Laboratory data

SiC (ceramic, α, sintered) | experimental | density 3.2 g/cm³
Na2Ca(SO4)2(H2O)2 | experimental | density 2.6 g/cm³
TaC (theoretical (fully dense)) | experimental | density 14 g/cm³
Sb2S3 (288 to 298 K) | experimental | density 4.6 g/cm³
SiO2 (film, plasma deposited) | experimental | density 2.3 g/cm³
Fe2Mo3O8 (P63mc, kamiokite, measured specific gravity) | experimental | density 6 g/cm³
CaSiO3 (P21/c, wollastonite-2M (parawollastonite), natural near-ideal sample) | experimental | density 2.9 g/cm³
Hf3SnC2 (P63/mmc, theoretical density from lattice parameters) | experimental | density 12 g/cm³
K2ZrF6 (298 K) | experimental | density 3.5 g/cm³
Sr(B(OH)4)2 (monoclinic) | experimental | density 2.6 g/cm³
K2OsO2Cl4 (I4/mmm, tetragonal) | experimental | density 3.4 g/cm³
Mg3Si2O5(OH)4 (lizardite) | experimental | density 2.5 g/cm³